Values from experiment

By experiment, one obtains for Cr (purity at least 99.9%, 1 K) a thermal conductivity of 0.401 W/(cm K).
Measurements on BeO (ceramic, sintered, density 2.8 g/cm3, 573 K) yield a thermal conductivity of 0.838 W/(cm K).
Measurements on Au (at least 99.9% pure, 14 K) yield a thermal conductivity of 24.1 W/(cm K).
By experiment, one obtains for Al2O3 (ceramic, averaged over window operating temperatures) a thermal conductivity of 0.2 W/(cm K).
Measurements on ThO2 (face-centered cubic, 873 K) yield a thermal conductivity of 0.04 W/(cm K).
By experiment, one obtains for Y3Al5O12 (Nd-doped, 4.2e19 Nd per cm3, 187 K) a thermal conductivity of 0.181 W/(cm K).
Measurements on Sn (metallic) yield a thermal conductivity of 0.63 W/(cm K).
Measurements on Mg0.65Ni0.35O (ceramic, solid solution, corrected to zero porosity, 948.2 K) yield a thermal conductivity of 0.0234 W/(cm K).